## Li3.4Si0.4P0.6S4 (thio-LiSICON, for Li)
Measured results
activation energy of ionic conduction: 0.28 eV

## NaBr (low-temperature term of two-term fit)
Measured results
activation energy of ionic conduction: 0.8126 eV

## CuI (α, for Cu)
Measured results
activation energy of ionic conduction: 0.19 eV

## Pb0.89Y0.11SnF4.11 (polycrystal, below the inflection at 435-475 K, from σT Arrhenius plot, for F)
Measured results
activation energy of ionic conduction: 0.17 eV